Measured properties

compound & method & elastic constant C22 [GPa] \\
\hline
Mg2SiO4 (forsterite, adiabatic, 298 K) & experiment & 200 \\
Al2SiO5 (andalusite) & experiment & 289 \\
FeSiO3 (ferrosilite (orthorhombic pyroxene), 298 K) & experiment & 136 \\
Mg0.8Fe0.2SiO3 (orthorhombic pyroxene, 298 K) & experiment & 170 \\
BaSO4 (baryte) & experiment & 81 \\
Al2SiO5 (sillimanite) & experiment & 232 \\
CaSO4(H2O)2 (gypsum, 298 K) & experiment & 63 \\
Mg2SiO4 (forsterite) & experiment & 200 \\
Fe2SiO4 (fayalite (olivine), adiabatic, recommended values, 298 K) & experiment & 168 \\
Mg0.8Fe0.2SiO3 (orthorhombic (bronzite)) & experiment & 160 \\